Values from experiment

compound, source, density [g/cm³]
Ca(OH)2 (portlandite), measured, 2.2